formula, source, ordered moment [μB]
"CuCr2Se4 (Fd-3m, spinel, B site, for Cr, 4.2 K)", experimental, 2.8079
"FeNb2O6 (Pbcn, for Fe, 4.2 K)", experimental, 3.87
"Er3Cu4Si4 (Immm, powder, Gd3Cu4Ge4 type, Er(4e) site, in ac-plane, incomplete short-range order, for Er, 1.5 K)", experimental, 4.4
"RbMnF4 (low temperature, for Mn)", experimental, 2.47
"MnFeAs (P4/nmm, Cu2Sb type, M(I) site, mainly Fe, for Fe)", experimental, 0.2
"FePt (P4/mmm, CuAuI type, atomically ordered, for Fe, 300 K)", experimental, 2.8
"Y2Fe14B (8j1 site, for Fe, 4.2 K)", experimental, 2.8
"YBa2Cu3O6.0 (powder, plane Cu2 site, saturation value, for Cu, in the basal plane)", experimental, 0.48
"PrVO3 (P21/c, monoclinic P21/b, low temperature, for V)", experimental, 1.36
"CeRhIn5 (tetragonal, for Ce)", experimental, 0.8
"HoGa (Cmcm, powder, CrB type, for Ho, 3 K)", experimental, 8.8
"Mn2Sb (P4/nmm, Cu2Sb type, Mn I site, for Mn)", experimental, 2.13